Laboratory data

formula	formation enthalpy (measured) [kJ/mol]
TiO2	-912.7
Al2O3(H2O) (boehmite, 298 K)	-1975.4
MnO2 (298 K)	-520.3
As4O6 (298 K)	-1300
Ti0.75O0.25 (α, 298 K)	-145
InBr (298.15 K)	-175.3
LiH (fcc)	-90.5
Co3(AsO4)2 (298.15 K)	-1864.3
Na2HPO4 (298 K)	-1754.8
ZnSiO3 (orthorhombic)	-1232
CuO (monoclinic)	-157.3
Mg5Ga2 (derived from measured fusion and liquid mixing enthalpies)	-48.53